composition, source, heat of fusion [kJ/mol]
Zn, lab-measured, 7.1
PbTe, lab-measured, 47.4
CaB4O7, lab-measured, 113.2
Tl2SiS3, lab-measured, 30.3